MgB2 (P6/mmm, polycrystal, nominal Mg:B 1.00:2) by measurement -> superconducting temperature 37.5 K
LuBa2Cu3O7 (oxygen-deficient O7-δ) by measurement -> superconducting temperature 85 K
W3P (D0e) by measurement -> superconducting temperature 2.26 K
HoBa2Cu3O7.02 (Pmmm, orthorhombic) by measurement -> superconducting temperature 90 K
Nb (film, 10 nm thick, 5 um wide wire, disordered film) by measurement -> superconducting temperature 5.19 K
Nb3Rh2 by measurement -> superconducting temperature 4.1 K
H0.33Nb0.67 by measurement -> superconducting temperature 7.28 K
HgBa2CaCu2O6 (P4/mmm, tetragonal) by measurement -> superconducting temperature 121 K